composition, source, melting point [°C]
MoO3, measured, 795
"Al6Si2O13 (ceramic, mullite)", measured, 1810
"PbSe (Fm-3m, NaCl type)", measured, 1076
Hg3Te2Br2 (congruent), measured, 580
AgSbSe2 (rhombohedral), measured, 637
Cd4GeS6 (incongruent), measured, 1020
CdBr2(H2O)4, measured, 36
Na2S2, measured, 490